Researchers measured LaRh2 (Fd-3m, C15 Cu2Mg type) and found that its unit cell is a = 7.64 Å.
When Mn3O4 (I41/amd, hausmannite (α, tetragonal distorted spinel), 77 K) is measured, the unit cell is a = 5.756 Å, c = 9.439 Å.
Researchers measured Cs2.58Al21.81O34 (β-Al2O3) and found that its unit cell is a = 5.584 Å, c = 22.83 Å.
When Nb3Al2N (P4132, β-Mn type (A13), approximate value, nonstoichiometric nitride) is measured, the unit cell is a = 7.031 Å.
Researchers measured KBa2SnS4Cl (tetragonal) and found that its unit cell is a = 8.355 Å, c = 14.454 Å.
Researchers measured W2B (I4/mcm, C16) and found that its unit cell is a = 5.57 Å, c = 4.75 Å.
Researchers measured LaCrO3 (perovskite, pseudocubic cell) and found that its unit cell is a = 3.9 Å.
When Ba(Ho0.5Pa0.5)O3 (Fm-3m, (NH4)3FeF6 type ordered perovskite) is measured, the unit cell is a = 8.73 Å.
When TlClO4 (H0_5 type, cubic, 553 K) is measured, the unit cell is a = 7.67 Å.
Researchers measured CsNiBr3 (hexagonal, doubled cell with a = 7.49 A) and found that its unit cell is c = 12.48 Å.
When Cu31Sn8 (D8_1-3, approximate composition) is measured, the unit cell is a = 17.92 Å.
Researchers measured Te(OH)6 (powder, monoclinic) and found that its unit cell is a = 6.494 Å, b = 9.318 Å, c = 8.333 Å.
When NaBr(H2O)2 is measured, the unit cell is a = 6.757 Å, b = 10.431 Å, c = 6.513 Å.
When YbBa2Cu3O7 (orthorhombic) is measured, the unit cell is a = 3.798 Å.
Researchers measured TmBa2Cu3O7 (orthorhombic) and found that its unit cell is a = 3.836 Å.
When SmBa2Cu3O6 (tetragonal, after reduction and catalytic use, oxygen content estimated from cell) is measured, the unit cell is a = 3.884 Å, c = 11.829 Å.
Researchers measured PrPO4 (monazite) and found that its unit cell is a = 6.75 Å, b = 6.98 Å, c = 6.43 Å.
When Al2CuLi (T1, hexagonal) is measured, the unit cell is a = 4.965 Å, c = 9.345 Å.
Researchers measured NiCl2(H2O)4 (P4/mmm, tetragonal) and found that its unit cell is a = 6.62 Å, c = 13.23 Å.
When AlCr2 (I4/mmm, tetragonal) is measured, the unit cell is a = 2.998 Å, c = 8.63 Å.
When Mg0.9686Co0.0314O (Fm-3m, powder, rock salt (MgO type), high-surface-area powder, outgassed at 700 C in vacuo) is measured, the unit cell is a = 4.213 Å.
When Rh2As (β, Co2P type (C23)) is measured, the unit cell is c = 7.32 Å.
When Cu2O (cuprite) is measured, the unit cell is a = 4.269 Å.
Researchers measured HfAl3 (I4/mmm, TiAl3 type (DO22), high-temperature form) and found that its unit cell is a = 3.89 Å.